Values from experiment

When Mn7C3 (298 K) is measured, the standard entropy is 57.1 cal/(mol K).